La2NiMnO6 (double perovskite) by measurement -> Curie temperature 275 K
Er0.928Gd0.072 (to conical ferromagnet, on warming) by measurement -> Curie temperature 59 K
Co0.65Zn0.35Fe2O4 (Fd-3m, ceramic, spinel, approximate) by measurement -> Curie temperature 640 K
Gd0.41Cu0.59 (amorphous, film, approximate, sputtered) by measurement -> Curie temperature 75 K
FeB by measurement -> Curie temperature 582 K
MnFe2O4 (ferrimagnetic) by measurement -> Curie temperature 573 K
Cu2MnSn (Fm-3m, L2_1) by measurement -> Curie temperature 503 K
Sm0.85Sr0.15MnO3 by measurement -> Curie temperature 80 K
EuFe4P12 (Im-3, filled skutterudite) by measurement -> Curie temperature 100 K
Mn1.055Co0.945Ge (first-order magnetostructural transition, in 0.1 T) by measurement -> Curie temperature 314 K
Er0.187Ho0.813Rh4B4 (reentrant superconductor, zero field) by measurement -> Curie temperature 5 K
BaMn2Fe16O27 (W-type hexaferrite) by measurement -> Curie temperature 690 K
La0.5Ba0.5CoO3 (disordered perovskite) by measurement -> Curie temperature 190 K
NiSnF6(H2O)6 by measurement -> Curie temperature 0.16 K
Er6Mn23 (Fm-3m, Th6Mn23 type) by measurement -> Curie temperature 420 K
La(Ni0.925Al0.075)13 by measurement -> Curie temperature 87 K
Er6(Fe0.5Mn0.5)23 (onset of magnetic broadening, agrees with bulk magnetization) by measurement -> Curie temperature 60 K
Fe1.7Mn1.3Si (approximate, extrapolated hyperfine field) by measurement -> Curie temperature 165 K
NiMnSb (Heusler) by measurement -> Curie temperature 728 K
UAsSe (P4/nmm, PbFCl type, approximate) by measurement -> Curie temperature 110 K
Fe (film, 4 monolayer epitaxial film on Cu84Al16(100), not bulk) by measurement -> Curie temperature 288 K
Gd0.40Er0.60NiAl (upper of several magnetic transitions) by measurement -> Curie temperature 32 K
Fe0.942Si0.058 by measurement -> Curie temperature 1020 K
ErMn2 (P63/mmc, hexagonal Laves C14) by measurement -> Curie temperature 25 K